formula, source, band gap [eV]
SnS2, measured, 2.4
"SrTiO3 (perovskite, indirect)", measured, 3.2
GeS (orthorhombic), measured, 1.6
"AgI (P63mc, β (wurtzite), liquid-helium temperature where available)", measured, 3.0
"Si (diamond, 298 K)", measured, 1.1
BaF2, measured, 10.5
"CdS (hexagonal, direct, 300 K)", measured, 2.5
"Ca12Al14O33 (undoped insulator, to cage conduction band)", measured, 6.5
Cu2O (0 K), measured, 2.2
AgTlSe2, measured, 0.7
"KInSnSe4 (β, monoclinic)", measured, 1.8
"InN (P63mc, film, 3e+18 carriers per cm³, wurtzite, n-type, renormalised gap, Burstein-Moss shift removed, residual strain, spectroscopic ellipsometry)", measured, 0.6
"InGaZnO4 (amorphous, approximate, n-type)", measured, 3.0
"CuInSe2 (film, 77 K)", measured, 1.0
"GaAs (F-43m, zincblende, 0 K)", measured, 1.6
Pb2Ti1.5W0.5O6.5, measured, 2.4
AlAs (300 K), measured, 2.1
"AgAsSe2 (Fm-3m, rocksalt (B1))", measured, 0.9
"Ga0.605In0.395P (film, direct, luminescence, 297 K)", measured, 2.1
"GaSb (low-temperature (0 K) value, listed with Varshni parameters)", measured, 0.8
ZnO, measured, 3.2
"PbS (conduction band minimum at L, 300 K)", measured, 0.4
"SiO2 (amorphous, approximate value)", measured, 8.5
Ga0.8Al0.2Sb (at direct-indirect crossover composition), measured, 1.0
Si2Sb2Te5 (amorphous), measured, 0.9
"La2O3 (indirect, approximate)", measured, 6.0
"LaScO3 (film, photoconductivity)", measured, 5.7
La4Ge3Se2S10 (rhombohedral), measured, 2.4
"Cu2O (series limit from empirical fit to n = 2 to 7 lines, at a temperature between 4 and 77 K, exciton absorption series limit, 4 to 77 K)", measured, 2.2
TlBr, measured, 2.7
ZnIn2S4, measured, 2.4
Cs3BAs2 (monoclinic), measured, 1.8